{"formula": "BeO (99.5% pure, at 1 MHz)", "source": "lab-measured", "static permittivity": 6.4}
{"formula": "Pb0.96Sr0.05(Zr0.52Ti0.46Sb0.02)O3 (ceramic, eps33 at constant stress, along poling axis, along c)", "source": "lab-measured", "static permittivity": 1510}